Experimental results

formula & method & Young's modulus [GPa] \\
\hline
Si (polycrystal, indentation modulus, annealed fluidized-bed granules) & experiment & 149 \\